Values from experiment

## BeO (ceramic, 99.5% pure)
Measured results
linear thermal expansion coefficient: 7.5 10⁻⁶/K

## Nd0.4Sr0.6Co0.8Fe0.2O3 (perovskite, 373 to 993 K)
Measured results
linear thermal expansion coefficient: 17.8 10⁻⁶/K

## Ni (electroformed)
Measured results
linear thermal expansion coefficient: 13.5 10⁻⁶/K

## AgGaSe2 (300 K)
Measured results
linear thermal expansion coefficient: 7.1 10⁻⁶/K